Reported measurements

Researchers measured Ba2Zn2Fe12O22 (Y-type) and found that its unit cell is c = 43.6 Å.
Researchers measured WSi2 (I4/mmm, C11b) and found that its unit cell is a = 3.2 Å, c = 7.81 Å.